In3.3Mo15Se19 (P63/m) by measurement -> unit cell a = 9.83 Å, c = 19.4 Å
Sr2RhH5 (Fm-3m, powder, fluorite-type metal lattice) by measurement -> unit cell a = 7.6 Å
LaBO3 (orthorhombic, Pnma setting) by measurement -> unit cell a = 5.874 Å, b = 5.109 Å, c = 8.258 Å
WSi2 (I4/mmm, tetragonal, MoSi2 type) by measurement -> unit cell a = 3.212 Å, c = 7.88 Å